Measured properties

Ca2VO4Cl (powder, spodiosite) was studied experimentally, and its unit cell equals a = 6.311 Å, b = 7.14 Å, c = 11.052 Å.
As measured, SbSI (orthorhombic, ferroelectric, Pna21 setting) is found to have a unit cell of a = 8.525 Å, b = 10.137 Å, c = 4.097 Å.
As measured, Sr2La2CuTi3O12 (B-site ordered perovskite) is found to have a unit cell of a = 3.91 Å, c = 15.794 Å.
As measured, AlN (hcp) is found to have a unit cell of a = 3.11 Å, c = 4.975 Å.
As measured, FeS2 (Pa-3, pyrite) is found to have a unit cell of a = 5.415 Å.
As measured, Th0.961U0.039O2 (powder, 4 wt% UO2, 298 K) is found to have a unit cell of a = 5.589 Å.
Ca6Al2(SO4)3(OH)12(H2O)26 (P63/mmc, ettringite) was studied experimentally, and its unit cell equals a = 11.26 Å, c = 21.49 Å.
UO3 (monoclinic) was studied experimentally, and its unit cell equals a = 6.895 Å, b = 19.94 Å, c = 6.895 Å.
As measured, SmFe10SiC0.5 (I41/amd, BaCd11 type) is found to have a unit cell of a = 10.092 Å, c = 6.538 Å.
As measured, AlPb2(PO4)(VO4)(OH) (bushmakinite) is found to have a unit cell of a = 7.734 Å, b = 5.814 Å, c = 8.69 Å.
NaSmSiO4 (I4/m) was studied experimentally, and its unit cell equals a = 11.89 Å, c = 5.45 Å.
As measured, CaB2O4 (calciborite) is found to have a unit cell of a = 8.38 Å, b = 13.81 Å, c = 5 Å.
CaCO3 (orthorhombic) was studied experimentally, and its unit cell equals a = 7.956 Å, b = 5.732 Å, c = 4.95 Å.
As measured, BaCr5Fe7O19 (P63/mmc, ceramic, M-type hexagonal) is found to have a unit cell of a = 5.849 Å, c = 22.848 Å.
As measured, AcF3 (LaF3 type) is found to have a unit cell of a = 7.41 Å, c = 7.55 Å.
FeAsS (arsenopyrite) was studied experimentally, and its unit cell equals a = 9.55 Å, b = 5.69 Å, c = 6.43 Å.